formula, source, refractive index
"Na2HPO4(H2O)7 (at 535 nm, monoclinic, least principal value)", experimental, 1.4437
"KF (Fm-3m, at 589 nm, rock-salt, natural crystals)", experimental, 1.362
H3NSO3 (298 K), experimental, 1.553
Sn (at 431 nm), experimental, 0.96
"Ca5(AsO3OH)2(AsO4)2(H2O)9 (P21/c, at 589 nm, guerinite, greatest principal value)", experimental, 1.582
"ZnSe (at 12000 nm, Kodak Irtran 4)", experimental, 2.394
Cs3Sb (at 650 nm), experimental, 3.81
CsBr (at 300 nm), experimental, 1.8047
"CaBe(PO4)F (P21/c, at 589 nm, herderite, middle principal value)", experimental, 1.578
"Ba2NaNb5O15 (at 633 nm, along b)", experimental, 2.324
"AgCl (Fm-3m, at 589 nm, halite structure)", experimental, 2.06
Cu (at 827 nm), experimental, 0.26
"ZnO (long-wavelength limit, n infinity)", experimental, 1.922
"PbS2O6(H2O)4 (at 492 nm, rhombohedral, in the basal plane)", experimental, 1.648
"CaAl2Si2O8 (at 589 nm, anorthite, least principal value)", experimental, 1.574
"RbF (Fm-3m, rocksalt)", experimental, 1.39
"Ba(UO2)2(PO4)2(H2O)6 (P4/nmm, at 589 nm, meta-uranocircite II, tetragonal, along c)", experimental, 1.611
"Fe2O3 (R-3c, at 671 nm, hematite, in the basal plane)", experimental, 3.01
"As30Ge10S60 (amorphous, film, at 1550 nm, as-deposited, normal-incidence evaporation)", experimental, 2.31
"YF3 (at 589 nm, greatest principal value)", experimental, 1.57
"ZrSiO4 (I41/amd, at 589 nm, zircon, natural crystal, minor impurities, in the basal plane)", experimental, 1.95
"BaSi2O5 (at 589 nm, middle principal value)", experimental, 1.615
"TiO2 (film, at 530 nm, evaporated from Ti3O5, substrate 350 C)", experimental, 2.38
"Mg2Al4Si5O18 (at 589 nm, cordierite, middle principal value)", experimental, 1.538